Measured properties

composition	core-level binding energy (measured) [eV]
TiO (Ti 2p3/2, for Ti)	455.2
Li2CO3 (C 1s, component of SEI layer on Si anode, for C)	289.7
BaMn0.7Cu0.3O3 (Mn 2p3/2, deconvoluted Mn(III) component, nominal composition, for Mn)	641.3
HfO2 (film, 4f5/2, Hf4+ component, slightly O-deficient polycrystalline film, for Hf)	18.82